Experimental results

composition	melting point (measured) [°C]
Ti	1670